As measured, Sn3Pb6Sb3FeS16 (potosiite, pseudo-tetragonal subcell, triclinic) is found to have a unit cell of c = 17.239 Å.
As measured, TiO1.20 (powder, cubic, quenched from 1000 C, vacancy-containing, 298 K) is found to have a unit cell of a = 4.166 Å.